Reported measurements

compound & method & superconducting temperature [K] \\
\hline
PbMo6S7.8Cl0.2 & experiment & 12.2 \\
Ga (amorphous) & experiment & 8.56 \\